Measured properties

As (Regnault 1840s value) | measured | heat capacity 25.52 J/(mol K)